[measured] Ca(NO3)2(H2O)2 (298 K): formation enthalpy = -368.25 kcal/mol
[measured] PbCO3 (BaCO3 type, 298 K): formation enthalpy = -167.2 kcal/mol
[measured] BaCO3 (witherite, 298 K): formation enthalpy = -291.3 kcal/mol
[measured] MgC2 (298 K): formation enthalpy = 20 kcal/mol
[measured] TiO (298 K): formation enthalpy = -124.15 kcal/mol
[measured] FeCl3: formation enthalpy = -96.04 kcal/mol
[measured] K2Si4O9 (A, 298 K): formation enthalpy = -1031.5 kcal/mol
[measured] (NH4)2HAsO4 (298 K): formation enthalpy = -280.24 kcal/mol
[measured] CoCl2 (298 K): formation enthalpy = -75.8 kcal/mol
[measured] FeSi (P213, FeSi type): formation enthalpy = -19.2 kcal/mol
[measured] ZrO2 (298 K): formation enthalpy = -258.8 kcal/mol
[measured] U3O8 (α, orthorhombic, 298 K): formation enthalpy = -854.1 kcal/mol
[measured] TiH2 (298 K): formation enthalpy = -34.5 kcal/mol
[measured] Ca3P2 (298 K): formation enthalpy = -125 kcal/mol
[measured] BaO (291 K): formation enthalpy = -133 kcal/mol
[measured] NaBr(H2O)2 (298 K): formation enthalpy = -227.25 kcal/mol
[measured] Tl2O: formation enthalpy = -42.1 kcal/mol
[measured] CsNO3 (298 K): formation enthalpy = -118.11 kcal/mol
[measured] ZnSO4 (291 K): formation enthalpy = -233.4 kcal/mol
[measured] K2HPO4 (298 K): formation enthalpy = -424.4 kcal/mol
[measured] MnI2(H2O)4 (298 K): formation enthalpy = -343.9 kcal/mol
[measured] TmI3 (298 K): formation enthalpy = -143.8 kcal/mol
[measured] TaC0.982: formation enthalpy = -33.7 kcal/mol
[measured] NiO (298 K): formation enthalpy = -57.5 kcal/mol
[measured] CsClO3 (298 K): formation enthalpy = -98.4 kcal/mol
[measured] (NH4)2S2O8 (298 K): formation enthalpy = -396.4 kcal/mol
[measured] ZrH2 (ε, 298 K): formation enthalpy = -39.7 kcal/mol
[measured] MgTiO3 (geikielite): formation enthalpy = -375.8 kcal/mol
[measured] SrUO4 (β, 298 K): formation enthalpy = -469.9 kcal/mol
[measured] Zr6Si5 (298 K): formation enthalpy = -203.3 kcal/mol
[measured] KAl(SO4)2(H2O)3 (298 K): formation enthalpy = -814 kcal/mol
[measured] LiH (Fm-3m, rock-salt, 298 K): formation enthalpy = -21.61 kcal/mol